Values from experiment

- MgO (photoexcited holes, Hall): hole mobility (measured) 2 cm²/(V s)
- ZnO (film, 2.4e+18 carriers per cm³, p-type, Ga-N codoped, MOVPE on sapphire): hole mobility (measured) 4.29 cm²/(V s)
- InSb (1e+16 carriers per cm³, p-type, Mn or Ge doped, at 10 T, Hall, 77 K): hole mobility (measured) 3000 cm²/(V s)
- Ga2O3 (1.7e+20 carriers per cm³, κ, orthorhombic, p-type, Si-doped, approximate value, Hall): hole mobility (measured) 5.7 cm²/(V s)
- GaN (film, 3e+17 carriers per cm³, p-type, Mg-doped, annealed in N2 at 800 C or above, Hall): hole mobility (measured) 10 cm²/(V s)
- InSb (F-43m, zincblende, light holes only, 300 K): hole mobility (measured) 12000 cm²/(V s)
- Si (film, p-type evaporated film, 3.5 um thick, below 1000 C, approximate, 298 K): hole mobility (measured) 50 cm²/(V s)
- Si (approximate, at doping concentration 1e19 cm-3, 300 K): hole mobility (measured) 50 cm²/(V s)
- PbS (maximum value, Hall, 77 K): hole mobility (measured) 15000 cm²/(V s)
- PbTe (298 K): hole mobility (measured) 900 cm²/(V s)
- C (diamond, 298 K): hole mobility (measured) 1400 cm²/(V s)
- CuInSe2 (chalcopyrite, highest reported value, 298 K): hole mobility (measured) 60 cm²/(V s)
- C (Fd-3m, film, diamond, boron-doped, homoepitaxial PECVD, Hall, 290 K): hole mobility (measured) 1860 cm²/(V s)
- GaAs (relatively pure samples, Hall, 300 K): hole mobility (measured) 450 cm²/(V s)
- GaAs: hole mobility (measured) 460 cm²/(V s)
- Hg0.6952Cd0.3048Te (film, p-type, As-doped, LPE layer, 77.2 K): hole mobility (measured) 248 cm²/(V s)
- GaAs (8.6e+15 carriers per cm³, p-type, neutron transmutation doped, compensated, annealed 830 C, Hall, 298 K): hole mobility (measured) 242 cm²/(V s)
- GaP (F-43m, zincblende, acceptor density about 1e17 cm-3, 300 K): hole mobility (measured) 120 cm²/(V s)
- SiC (P63mc, 6H, peak value, 150 K): hole mobility (measured) 240 cm²/(V s)
- InP (1e+17 carriers per cm³, p-type, carriers is acceptor doping, 300 K): hole mobility (measured) 150 cm²/(V s)
- PbTe (impurity-free, nondegenerate, Hall, 300 K): hole mobility (measured) 1400 cm²/(V s)
- ZnTe (zincblende, 300 K): hole mobility (measured) 50 cm²/(V s)
- Sn (Fd-3m, α, heavy holes, 77 K): hole mobility (measured) 1600 cm²/(V s)
- Pb0.97K0.03Te0.70Se0.25S0.05 (7.1e+19 carriers per cm³, p-type, nominal composition, possibly nanostructured, Hall, 298 K): hole mobility (measured) 120 cm²/(V s)
- InP (highest experimental value, Hall, 300 K): hole mobility (measured) 150 cm²/(V s)
- Pb0.95Eu0.05Se (film, 8.3e+16 carriers per cm³, p-type, epilayer on BaF2, Se enriched, Hall coefficient at 1 T, Hall, 300 K): hole mobility (measured) 130 cm²/(V s)
- Si (300 K): hole mobility (measured) 470 cm²/(V s)
- CsSnI3 (Pnma, 1e+17 carriers per cm³, γ (orthorhombic perovskite), p-type, approximate, 298 K): hole mobility (measured) 585 cm²/(V s)
- SnS (300 K): hole mobility (measured) 65 cm²/(V s)
- GaN (F-43m, film, 8e+16 carriers per cm³, zinc blende, p-type, on (100) GaAs, Hall, 300 K): hole mobility (measured) 39 cm²/(V s)
- Hg0.8Cd0.2Te (F-43m, zincblende, 77 K): hole mobility (measured) 700 cm²/(V s)
- In0.53Ga0.47As: hole mobility (measured) 450 cm²/(V s)